formula & method & band gap [eV] \\
\hline
Cu2O (300 K) & experiment & 2.12 \\
Ru2Si3 (Pbcn, orthorhombic, resistivity vs temperature) & experiment & 1.19 \\
SiC (F-43m, zincblende) & experiment & 2.42 \\
GaAs (F-43m, zincblende, 77 K) & experiment & 1.51 \\
Hf3N4 (cubic) & experiment & 1.8 \\
CuAl0.8Ga0.2Se2 (from A exciton series, wavelength-modulated reflectivity, 10 K) & experiment & 2.51 \\
AlN (P63mc, wurtzite, 300 K) & experiment & 6.04 \\
SiC (4H, 300 K) & experiment & 3.23 \\
Ag3.91Ba6Sn4.02S16 (cubic) & experiment & 1.85 \\
PbTe (Fm-3m, NaCl type, at L) & experiment & 0.29 \\
CdSe (n-type) & experiment & 1.7 \\
Si (indirect, extrapolated to 0 K, 0 K) & experiment & 1.17 \\
Ta2O5 (n-type) & experiment & 4.0 \\
GaAs (film, epitaxial layer, cryogenic temperature) & experiment & 1.52 \\
YH3 & experiment & 2.45 \\
BN (P63/mmc, hexagonal (h-BN), reflection) & experiment & 5.8 \\
GaAs (direct, low temperature, approximate) & experiment & 1.52 \\
LaCuOS (P4/nmm, direct) & experiment & 3.14 \\
SnSe (Pnma, orthorhombic) & experiment & 0.9 \\
Cu2CdSnS4 & experiment & 1.41 \\
LaCoO3 (perovskite, low-spin state, t2g to eg gap) & experiment & 0.5 \\
CeOs4Sb12 (filled skutterudite, NMR) & experiment & 0.03 \\
GaP (F-43m, zincblende, indirect, extrapolated to 0 K, 0 K) & experiment & 2.35 \\
AlSb (lightly doped, 300 K) & experiment & 1.6 \\
GaSb (direct, 300 K) & experiment & 0.69 \\
Al4C3 (approximate value) & experiment & 2.0 \\
InP (F-43m, zinc blende, conduction band minimum at Gamma, 300 K) & experiment & 1.35 \\
AgTlTe2 & experiment & 0.6 \\
Li3N (300 K) & experiment & 2.2 \\
GaInP2 (film, direct, partially CuPt-B ordered, order parameter 0.45, electro-absorption, 298 K) & experiment & 1.82 \\
Na0.5Bi0.5TiO3 & experiment & 3.1 \\
InAs (F-43m, zincblende, direct, 300 K) & experiment & 0.36 \\